Measured properties

[lab-measured] CaAl2(Si2O7)(OH)2(H2O) (Cmcm, lawsonite): density = 3.1 g/cm³
[lab-measured] MnTiO3 (hexagonal): density = 4.54 g/cm³
[lab-measured] CrAl2S4 (Fd-3m, spinel): density = 3.18 g/cm³
[lab-measured] NbSi2: density = 5.72 g/cm³
[lab-measured] MoO2F2: density = 3.5 g/cm³
[lab-measured] Eu3S4: density = 6.27 g/cm³
[lab-measured] CrBr3 (R-3): density = 4.63 g/cm³
[lab-measured] MoBe12: density = 3.027 g/cm³
[lab-measured] Pb4FeSb6S14 (P21/c, jamesonite): density = 5.6 g/cm³
[lab-measured] Mg2Al14O23 (Fd-3m, spinel, 298 K): density = 3.63 g/cm³
[lab-measured] MgGeO3 (ilmenite): density = 4.97 g/cm³
[lab-measured] NbO2 (tetragonal, rutile-related): density = 5.9 g/cm³
[lab-measured] Pd (initial density of shock-wave samples): density = 11.95 g/cm³
[lab-measured] Lu2Hf2O7 (cubic, Ce-doped scintillator host): density = 9.4 g/cm³
[lab-measured] CuSiO2(OH)2 (dioptase, printed as specific gravity): density = 3.32 g/cm³
[lab-measured] TlAsS2 (lorandite): density = 5.5 g/cm³